{"formula": "Pd2Si (at 619.9 nm, hexagonal, along c)", "source": "measured", "refractive index": 2.564}
{"formula": "Au ((110) face, at 2480 nm, electropolished)", "source": "measured", "refractive index": 0.39}
{"formula": "Ca2BaSi3O9 (at 589 nm, in the basal plane)", "source": "measured", "refractive index": 1.681}
{"formula": "CsI (Tl-doped scintillator)", "source": "measured", "refractive index": 1.8}
{"formula": "FeSO4(H2O)7 (P21/c, at 589 nm, melanterite, middle principal value)", "source": "measured", "refractive index": 1.479}
{"formula": "KCl (at 434 nm, relative to air, 293 K)", "source": "measured", "refractive index": 1.505}
{"formula": "KAlSiO4 (at 589 nm, kalsilite, approximate value for mineral, along c)", "source": "measured", "refractive index": 1.535}
{"formula": "GaSb (at 2000 nm)", "source": "measured", "refractive index": 3.8}